{"formula": "Cr3Te4 (monoclinic)", "source": "experimental", "magnetic order": "ferromagnetic"}
{"formula": "CoO (fcc cation lattice)", "source": "experimental", "magnetic order": "antiferromagnetic"}
{"formula": "FeO (wüstite, nonstoichiometric, nominally FeO)", "source": "experimental", "magnetic order": "antiferromagnetic"}
{"formula": "Dy3Al5O12 (Ia-3d, garnet)", "source": "experimental", "magnetic order": "antiferromagnetic"}
{"formula": "Sr2NiTeO6 (nanocrystalline sample)", "source": "experimental", "magnetic order": "antiferromagnetic"}
{"formula": "LaMnO3 (perovskite, net moment depends on oxygen content)", "source": "experimental", "magnetic order": "antiferromagnetic"}
{"formula": "Gd2Co14B", "source": "experimental", "magnetic order": "ferrimagnetic"}
{"formula": "GdRu2Ge2", "source": "experimental", "magnetic order": "antiferromagnetic"}